{"formula": "BaTiO3 (tetragonal)", "source": "lab-measured", "standard entropy [J/(mol K)]": 108}